Experimental results

compound & method & unit cell \\
\hline
RhSn2 (I4/mcm, C16, above 500 C form) & experiment & a = 6.4 Å, c = 5.64 Å \\
ZnMn2O4 (tetragonally distorted spinel, face-centred pseudo-cubic cell, 298 K) & experiment & a = 8.09 Å \\
Ca10(SiO4)3(SO4)3Cl2 (chlorellestadite, hexagonal, along c) & experiment & c = 6.86 Å \\
(NH4)3FeF6 & experiment & a = 9.12 Å \\
TmB15.5CN (trigonal) & experiment & a = 5.58 Å, c = 10.85 Å \\
ZrSe2 (P-3m1, CdI2 type) & experiment & a = 3.77 Å, c = 6.14 Å \\
B4H10 (monoclinic) & experiment & a = 8.68 Å, b = 10.14 Å, c = 5.78 Å \\
BaGe (CrB type) & experiment & a = 5.07 Å, b = 11.98 Å, c = 4.3 Å \\
LiFePO4 (powder, olivine) & experiment & b = 6 Å \\
Al2Si4O10(OH)2 (pyrophyllite) & experiment & a = 5.16 Å, b = 8.97 Å, c = 9.33 Å \\
La0.2Lu1.6Sm0.6Ca0.6Ge0.6Fe4.4O12 (Ia-3d, film, garnet) & experiment & a = 12.38 Å \\
SrSeO4 (monoclinic) & experiment & a = 7.09 Å, b = 7.32 Å, c = 6.86 Å \\